Laboratory data

Experiments find that U3O8 has a density of 8.22 g/cm³.

Experiment gives CdSeO3(H2O) (orthorhombic, calculated from X-ray cell) a density of 4.355 g/cm³.

Experiments find that PbO (litharge (tetragonal)) has a density of 9.35 g/cm³.

Experiments find that Cs0.46Sn2.46Bi11.54Se20 (monoclinic) has a density of 7.106 g/cm³.